Experimental results

composition & method & Young's modulus [GPa] \\
\hline
Pd77.5Ag6Si16.5 (amorphous) & experiment & 77 \\
SiC (hexagonal) & experiment & 386 \\
NaCl (Fm-3m, rock salt, along [100]) & experiment & 43.7 \\
SiC (ceramic, pressureless sintered) & experiment & 450 \\
Cu (film, electrodeposited, pyrophosphate bath) & experiment & 117 \\
AlN (ceramic, sintered substrate) & experiment & 276 \\
W (polycrystal) & experiment & 434 \\
Al0.1CoCrFeNi (polycrystal, fcc, cold-rolled 50%, textured, along rolling direction) & experiment & 163.03 \\
Cu (Fm-3m, fcc) & experiment & 124 \\
Al2O3 (whisker, along its axis) & experiment & 420 \\
Si (orientation average) & experiment & 165 \\
Al (291 K) & experiment & 72.6 \\
Ti3AlC2 & experiment & 289 \\
Al2O3 (ceramic, commercial dense ceramic, 293 K) & experiment & 345 \\
BeO (whisker, along its axis) & experiment & 410 \\
Mo (Im-3m, bcc) & experiment & 313 \\
Fe (polycrystal, cold-rolled textured sheet, along 90 deg to rolling direction) & experiment & 268.2 \\
Si (derived from measured stiffness coefficients, along [100]) & experiment & 129.5 \\
C (Fd-3m, film, diamond, CVD polycrystalline film) & experiment & 891 \\
ZnS (polycrystal, CVD, multispectral grade) & experiment & 88 \\
Fe75B25 (amorphous, 293 K) & experiment & 175.5 \\
Si3N4 (ceramic, bearing-type ball) & experiment & 310 \\
Tl & experiment & 8.3 \\
ZnSe (F-43m, zincblende) & experiment & 67 \\
SiC (whisker, along its axis) & experiment & 483 \\
UO2 (polycrystal, cubic, isotropic average from single-crystal data, 293 K) & experiment & 230 \\
Fe75P15C10 (amorphous) & experiment & 150 \\
W (along [111]) & experiment & 411 \\
CeO2 (ceramic, 297 K) & experiment & 200 \\
Pt ((111) face, in-plane modulus of (111) plane, from elastic compliances) & experiment & 185 \\
Al2O3 (ceramic, 99.9% Al2O3, translucent) & experiment & 385 \\
Ti2AlN (ceramic, approximate; hot pressed at 1300 C, about 96% Ti2AlN with minor Ti3Al, TiN, Ti3AlN) & experiment & 235 \\